{"formula": "InAs (film, Mg-doped p-type, MBE-grown, approximate, 77 K)", "source": "experimental", "hole mobility [cm²/(V s)]": 220}
{"formula": "Bi1.2Sb0.8Te3 (2.3e+19 carriers per cm³, conductivity mobility, in the basal plane, 298 K)", "source": "experimental", "hole mobility [cm²/(V s)]": 400}
{"formula": "Te (hexagonal, 300 K)", "source": "experimental", "hole mobility [cm²/(V s)]": 600}
{"formula": "GaSb (bulk, undoped, 298 K)", "source": "experimental", "hole mobility [cm²/(V s)]": 1000}
{"formula": "PbTe (1.6e+18 carriers per cm³, p-type, Ag-doped 1.86e-3 at.%, Hall, 300 K)", "source": "experimental", "hole mobility [cm²/(V s)]": 880}
{"formula": "Ge (heavy holes, 300 K)", "source": "experimental", "hole mobility [cm²/(V s)]": 1860}
{"formula": "CoSb3 (Im-3, 4.4e+18 carriers per cm³, skutterudite, p-type, 298 K)", "source": "experimental", "hole mobility [cm²/(V s)]": 1940}
{"formula": "PbSe (4.3e+18 carriers per cm³, p-type, 300 K)", "source": "experimental", "hole mobility [cm²/(V s)]": 995}
{"formula": "GaAs (drift, 300 K)", "source": "experimental", "hole mobility [cm²/(V s)]": 340}
{"formula": "Cu2ZnSnSe4 (film, 7.1e+16 carriers per cm³, electrodeposited and selenised, Cu:Zn:Sn:Se = 20:11:13:56)", "source": "experimental", "hole mobility [cm²/(V s)]": 0.1}
{"formula": "CdS (purest available material, drift, 300 K)", "source": "experimental", "hole mobility [cm²/(V s)]": 50}
{"formula": "ZnTe (intrinsic, 298 K)", "source": "experimental", "hole mobility [cm²/(V s)]": 200}
{"formula": "BN (P63/mmc, hexagonal (h-BN))", "source": "experimental", "hole mobility [cm²/(V s)]": 20}
{"formula": "HgSe (298 K)", "source": "experimental", "hole mobility [cm²/(V s)]": 1.5}
{"formula": "GaAs (low doping, 300 K)", "source": "experimental", "hole mobility [cm²/(V s)]": 400}
{"formula": "Sb2Se3 (orthorhombic, 300 K)", "source": "experimental", "hole mobility [cm²/(V s)]": 45}
{"formula": "SiC (F-43m, 3C, purest material, drift, 300 K)", "source": "experimental", "hole mobility [cm²/(V s)]": 40}
{"formula": "Si (6.1e+15 carriers per cm³, majority carriers, p-type Czochralski, compensated with B and P)", "source": "experimental", "hole mobility [cm²/(V s)]": 272}
{"formula": "CdS (approximate mean over crystals, drift, 298 K)", "source": "experimental", "hole mobility [cm²/(V s)]": 15}
{"formula": "Hg0.75Cd0.25Te (film, 1.6e+16 carriers per cm³, p-type, arsenic-doped MOCVD epitaxial layer, Hall, 77 K)", "source": "experimental", "hole mobility [cm²/(V s)]": 346}
{"formula": "ZnSe (F-43m, zincblende, high-purity, 300 K)", "source": "experimental", "hole mobility [cm²/(V s)]": 28}
{"formula": "InSb (5.8e+15 carriers per cm³, p-type, bulk of bicrystal, carriers = NA-ND, Hall, 77 K)", "source": "experimental", "hole mobility [cm²/(V s)]": 4600}
{"formula": "PbTe (2.1e+19 carriers per cm³, p-type, Au-doped, 0.019 at. %, Hall, 77 K)", "source": "experimental", "hole mobility [cm²/(V s)]": 1600}
{"formula": "ZnSe (300 K)", "source": "experimental", "hole mobility [cm²/(V s)]": 30}